- Mg1.93Mn1.07BO5 (Pbam, ludwigite, for B-O): bond length (measured) 1.381 Å
- TcCl4 (shorter of the listed distances for this pair, for Tc-Cl): bond length (measured) 2.238 Å
- Sn4OF6 (shortest bond at Sn3 site, for Sn-O): bond length (measured) 2.07 Å
- Co1.6Mo6S8 (R-3, rhombohedral, shortest intracluster distance, within Mo3 triangle, for Mo-Mo): bond length (measured) 2.687 Å
- CaMg3(CO3)4 (R32, powder, huntite, for Ca-O): bond length (measured) 2.41 Å
- NaReO4 (for Re-O): bond length (measured) 1.728 Å
- KH2PO4 (high-temperature tetragonal, for O-H, 293 K): bond length (measured) 1.07 Å
- NbS3 (for Nb-Nb): bond length (measured) 3.04 Å
- Zr (P63/mmc, hcp, for Zr-Zr, 298 K): bond length (measured) 3.17 Å
- Na8(AlGeO4)6Cl2 (sodalite, for Na-Cl): bond length (measured) 2.71 Å
- CoSn (P6/mmm, CoSn type (hP6), for Co-Co): bond length (measured) 2.64 Å
- B (P42/nnm, α-tetragonal, tetrahedral single B atom to icosahedron, for B-B): bond length (measured) 1.602 Å
- Ca12Al14O32H2 (mayenite, cage hydride ion to nearest cation, for Ca-H): bond length (measured) 2.4 Å
- ZnS (F-43m, zincblende, for Zn-S): bond length (measured) 2.344 Å
- Mg (P63/mmc, A3 (hcp), shorter of two near-neighbour distances, for Mg-Mg, 298 K): bond length (measured) 3.197 Å
- FeO (Fm-3m, NaCl structure, for Fe-O): bond length (measured) 2.15 Å
- Cs2Nb4O11 (Pnn2, mean, tetrahedral Nb, for Nb-O): bond length (measured) 1.83 Å
- K2NbOF5 (F cis to oxo ligand, for Nb-F): bond length (measured) 1.84 Å
- ZnO (P63mc, wurtzite, three shorter bonds, for Zn-O): bond length (measured) 1.973 Å
- Tl2Mo6Se6 (P63/m, Tl2Mo6Se6 type, within Mo3 triangle, for Mo-Mo): bond length (measured) 2.663 Å
- PuOCl (P4/nmm, PbFCl type, single M-Cl bond, for Pu-Cl): bond length (measured) 3.08 Å
- MnO2 (β, rutile, for Mn-O): bond length (measured) 1.87 Å
- CaHBr (for Ca-H): bond length (measured) 2.22 Å
- KCoF3 (perovskite, for Co-F): bond length (measured) 2.04 Å
- Tl2Mo9S11 (shortest intracluster distance, for Mo-Mo): bond length (measured) 2.658 Å
- YBa2Cu3O6.95 (Pmmm, orthorhombic, Cu(1)-O(1) bond, for Cu-O): bond length (measured) 1.833 Å
- K11Li(MnO4)4 (I-42m, for Li-O): bond length (measured) 1.92 Å
- In2Te5 (monoclinic, average In-Te bond length, for In-Te): bond length (measured) 2.832 Å
- TeO2 (tetragonal, short primary bonds, for Te-O): bond length (measured) 1.91 Å
- Co(OH)2 (mean metal-oxygen distance in coordination shell, for Co-O): bond length (measured) 2.1 Å
- NH4Co(NH3)2(NO2)4 (to nitro nitrogen, trans-diammine, for Co-N): bond length (measured) 1.96 Å
- CuF2(H2O)2 (shortest 2 of 6 bonds, for Cu-F): bond length (measured) 1.9 Å